Bandgap
- BaF2: 10.59 eV
- GaF3: 9.8 eV